Values from experiment

Q: What linear thermal expansion coefficient has been measured for Fe?
A: 12.6 10⁻⁶/K.

Q: What linear thermal expansion coefficient has been measured for Sn (tetragonal, along a, 298 K)?
A: 15.45 10⁻⁶/K.